Reported measurements

composition	refractive index (experimental)
HfO2 (at 589 nm)	2.122
CaAl2(CO3)2(OH)4(H2O)6 (at 589 nm, para-alumohydrocalcite, greatest principal value)	1.502
PbCrO4 (at 589 nm, middle principal value)	2.36
ZnO (P63mc, wurtzite)	2.029
CuCl (at 5000 nm)	1.915
Mn3Al2(SiO4)3 (at 589 nm, garnet (spessartite))	1.81
MgO (Fm-3m, at 589 nm, periclase)	1.74
CaSO4 (at 589 nm, anhydrite, middle principal value)	1.58
ZrS2 (at 589 nm, least principal value)	1.74
CdTe (at 10600 nm, 293 K)	2.6739
PbWO4 (at 589 nm, stolzite, in the basal plane)	2.2685
InSb (at 600 nm)	4.24
Zn2Mn4O8(H2O) (at 589 nm, hydrohetaerolite, tetragonal)	2.26
K2SeO4 (at 486 nm, orthorhombic, middle principal value)	1.5475
Ca6Si2O7(OH)6 (at 589 nm, tricalcium silicate hydrate, least principal value)	1.593
FeSi2 (film, at 619.9 nm, β, orthorhombic, epitaxial on Si)	4.191